- GdAg: Curie-Weiss temperature (lab-measured) -82 K
- (Ru0.25Rh0.75)0.99Fe0.01 (Fm-3m, fcc, matrix susceptibility subtracted): Curie-Weiss temperature (lab-measured) -17 K
- TbSe (Fm-3m): Curie-Weiss temperature (lab-measured) -53.5 K
- MnCo0.98Zr0.02Ge (P63/mmc, hexagonal Ni2In-type): Curie-Weiss temperature (lab-measured) 311 K
- Zn1.35Mn1.3Sn0.35O4 (I41/amd, hausmannite type, tetragonal): Curie-Weiss temperature (lab-measured) -340 K
- CaYMnTiO6 (distorted perovskite, sample contains some Y2O3): Curie-Weiss temperature (lab-measured) 10 K
- Mn0.25Zn0.75F2 (P42/mnm, rutile, Curie-Weiss fit 76-295 K): Curie-Weiss temperature (lab-measured) -25.5 K
- UAu3Ni2 (F-43m, polycrystal, AuBe5 type, fit above 150 K): Curie-Weiss temperature (lab-measured) -150 K
- Ni2MnGa: Curie-Weiss temperature (lab-measured) 378 K
- NiCl2(H2O)6: Curie-Weiss temperature (lab-measured) -10 K
- Bi3Mn4O12(NO3) (P3, Curie-Weiss fit 300-400 K with constant term): Curie-Weiss temperature (lab-measured) -252 K
- Ba2MnUO6 (Fm-3m, (NH4)3FeF6 type, fit from 77 to 1200 K): Curie-Weiss temperature (lab-measured) -5 K
- PrCu2Si2: Curie-Weiss temperature (lab-measured) -2 K
- Rb2IrCl6 (Fm-3m): Curie-Weiss temperature (lab-measured) -17 K
- Cd0.2Co0.95Ti0.15Fe1.7O4 (Fd-3m, spinel): Curie-Weiss temperature (lab-measured) 752 K
- Pr2Sn2O7 (Fd-3m, pyrochlore): Curie-Weiss temperature (lab-measured) 0.32 K
- Pr2(SO4)3(H2O)8 (polycrystal, Curie-Weiss fit above about 150 K): Curie-Weiss temperature (lab-measured) -32 K
- FeSO4(H2O)7: Curie-Weiss temperature (lab-measured) -3 K
- (Ti0.99V0.01)2O3: Curie-Weiss temperature (lab-measured) -0.8 K
- CePt4Ge12 (filled skutterudite, Curie-Weiss fit above 200 K): Curie-Weiss temperature (lab-measured) -62 K
- GdCo4B4: Curie-Weiss temperature (lab-measured) -5 K
- Fe (fit above 1100 K): Curie-Weiss temperature (lab-measured) 1093 K
- Er2Sn2O7 (Fd-3m, pyrochlore): Curie-Weiss temperature (lab-measured) -14 K
- Ti0.325Fe0.242Ga0.433: Curie-Weiss temperature (lab-measured) 30 K